Values from experiment

CuInS2 (with Si) | experimental | size of the valence band offset 0.08 eV